Task: give the experimental result for Ce0.70B6 (metal-deficient limit of homogeneity range).
Answer: density 4 g/cm³

Q: What density has been measured for Ca(NbO3)2 (Pbcn, fersmite)?
A: 4.72 g/cm³.

Q: What density has been measured for BaCa(CO3)2 (P321, paralstonite)?
A: 3.6 g/cm³.

Task: give the experimental result for Ge (Fd-3m, diamond).
Answer: density 5.316 g/cm³

Task: give the experimental result for In(OH)3 (cubic, 298 K).
Answer: density 4.4 g/cm³

Q: What density has been measured for Sb2S2O (kermesite, specific gravity)?
A: 4.68 g/cm³.

Task: give the experimental result for LiCl (100 K).
Answer: density 2.1244 g/cm³

Task: give the experimental result for Mo2S3 (monoclinic).
Answer: density 5.91 g/cm³

Task: give the experimental result for Mg2(B4O5(OH)4)2(H2O) (halurgite, measured specific gravity).
Answer: density 2.19 g/cm³

Q: What density has been measured for CaF2 (given as specific gravity, 298 K)?
A: 3.179 g/cm³.

Q: What density has been measured for Al (77 K)?
A: 2.735 g/cm³.

Q: What density has been measured for CoSe2 (Pa-3, 300 K)?
A: 7.1618 g/cm³.

Task: give the experimental result for Al4(PO4)3(OH)3 (trolleite, monoclinic).
Answer: density 3.09 g/cm³

Q: What density has been measured for Li13Si4 (Pbam)?
A: 1.24 g/cm³.

Task: give the experimental result for KNO3.
Answer: density 2.08 g/cm³

Q: What density has been measured for AsS (α, realgar, 292 K)?
A: 3.506 g/cm³.

Task: give the experimental result for Cs3MnCl5 (I4/mcm, Cs3CoCl5 type, directly measured).
Answer: density 3.35 g/cm³

Task: give the experimental result for NaVO3(H2O)2 (P21/c, munirite, calculated from X-ray cell).
Answer: density 2.31 g/cm³

Q: What density has been measured for Mg(ClO4)2(NH3)6 (cubic, 293 K)?
A: 1.41 g/cm³.

Q: What density has been measured for Cu (whisker)?
A: 8.92 g/cm³.

Task: give the experimental result for K2.4Ga2.4Ge1.6Se8 (tetragonal).
Answer: density 4.093 g/cm³

Q: What density has been measured for CuCl2(H2O)2 (Pmna, eriochalcite, synthetic)?
A: 2.47 g/cm³.

Q: What density has been measured for FeO(OH) (goethite, approximate, natural mineral)?
A: 4.28 g/cm³.

Q: What density has been measured for Na2ZrO3?
A: 4 g/cm³.